composition, source, saturation moment per atom [μB]
Pr2Co7B3 (P6/mmm), experimental, 0.608
"ErCo4B (at 5 T, 4.2 K)", experimental, 0.85
"RuEuCeSr2Cu2O10 (weak ferromagnet, net saturation moment, 5 K)", experimental, 0.0518
"ErNiAl (P-62m, Fe2P type, extrapolated from fields up to 20 kOe)", experimental, 2.47